Experiment gives NaTe a formation enthalpy of -173.3 kJ/mol.
Experiment gives AgSbSe2 (298 K) a formation enthalpy of -91 kJ/mol.
Experiment gives PtS2 (298 K) a formation enthalpy of -109.16 kJ/mol.
Experiments find that CaS (oldhamite, 298.15 K) has a formation enthalpy of -474.9 kJ/mol.
Experiment gives ThO2 (cubic, 298 K) a formation enthalpy of -1226.7 kJ/mol.
Experiments find that U4O9 (298 K) has a formation enthalpy of -4513 kJ/mol.
Experiments find that AlI3 (hexagonal, 298.15 K) has a formation enthalpy of -308 kJ/mol.
Experiment gives MnO2 (298 K) a formation enthalpy of -520 kJ/mol.
Experiments find that MoCl5 (monoclinic, 298 K) has a formation enthalpy of -528 kJ/mol.
Experiment gives Ag2O (298 K) a formation enthalpy of -32 kJ/mol.
Experiments find that RbClO3 (298 K) has a formation enthalpy of -404 kJ/mol.
Experiment gives S (monoclinic, relative to orthorhombic sulfur, 298 K) a formation enthalpy of 0.3 kJ/mol.
Experiments find that CoCl2 (298.15 K) has a formation enthalpy of -312.05 kJ/mol.
Experiment gives NbF5 (298 K) a formation enthalpy of -1813.8 kJ/mol.
Experiment gives Cu2Sb (γ) a formation enthalpy of -12.6 kJ/mol.
Experiments find that Tb2(SeO3)3(H2O)8 (amorphous, amorphous precipitate, assigned composition, 298.15 K) has a formation enthalpy of -5156 kJ/mol.
Experiment gives PbTe (Fm-3m, altaite, 298.15 K) a formation enthalpy of -68.6 kJ/mol.
Experiments find that Ni0.7Pt0.3 (298 K) has a formation enthalpy of -7.812 kJ/mol.
Experiment gives Na2CO3 (298 K) a formation enthalpy of -1136 kJ/mol.
Experiments find that FeCl3 (AsI3 type, 298 K) has a formation enthalpy of -400 kJ/mol.
Experiments find that MnF3 (C2/c, 298 K) has a formation enthalpy of -1071.1 kJ/mol.
Experiment gives MnCO3 (hexagonal, 298 K) a formation enthalpy of -881.6 kJ/mol.
Experiments find that PrN (Fm-3m, rock salt) has a formation enthalpy of -327 kJ/mol.
Experiment gives Bi2Te3 (trigonal) a formation enthalpy of -79 kJ/mol.
Experiments find that CaB2O4 (298 K) has a formation enthalpy of -2027.1 kJ/mol.
Experiment gives AlF3 (298.15 K) a formation enthalpy of -1510.4 kJ/mol.
Experiment gives Na3Sb a formation enthalpy of -200 kJ/mol.
Experiment gives FeBr2 (298 K) a formation enthalpy of -251 kJ/mol.
Experiments find that HgSe (F-43m, sphalerite, 298 K) has a formation enthalpy of -59.413 kJ/mol.
Experiment gives Fe4N (298 K) a formation enthalpy of -11.088 kJ/mol.
Experiments find that MgO (298 K) has a formation enthalpy of -601.83 kJ/mol.
Experiment gives (Co(NH3)5Cl)Cl2 (298.15 K) a formation enthalpy of -1017 kJ/mol.